- Fe90Zr10 (amorphous, melt-spun ribbon, domains seen down to 4 K): magnetic order (lab-measured) ferromagnetic
- Pd0.999Fe0.001 (giant-moment dilute alloy): magnetic order (lab-measured) ferromagnetic
- MnSe2 (film, two-dimensional layer): magnetic order (lab-measured) ferromagnetic
- Fe3Mn: magnetic order (lab-measured) antiferromagnetic
- Dy (P63/mmc, hcp, below 87 K; helical between 87 and 179 K): magnetic order (lab-measured) ferromagnetic
- TbSr2Cu2.69Mo0.31O7 (powder, Tb ordering): magnetic order (lab-measured) antiferromagnetic
- CoZn: magnetic order (lab-measured) ferromagnetic
- SrRuO3: magnetic order (lab-measured) ferromagnetic
- (Bi0.75Fe0.25)2Se3 (2 K): magnetic order (lab-measured) ferromagnetic
- MnS (fcc Mn sublattice): magnetic order (lab-measured) antiferromagnetic
- TmTiO3 (Pnma, perovskite, Tm Fz antiparallel to Ti Fz): magnetic order (lab-measured) ferrimagnetic
- HoP (noncollinear (flopside) below 4.8 K, collinear from 4.8 to 5.4 K): magnetic order (lab-measured) ferromagnetic
- HoRhSi (Pnma, TiNiSi type): magnetic order (lab-measured) antiferromagnetic
- TbVO3 (orthorhombic, canted): magnetic order (lab-measured) antiferromagnetic
- V1.98Cr0.02O3 (monoclinic, low-temperature insulating phase): magnetic order (lab-measured) antiferromagnetic
- FeOOH (α (goethite), with weak parasitic ferrimagnetism): magnetic order (lab-measured) antiferromagnetic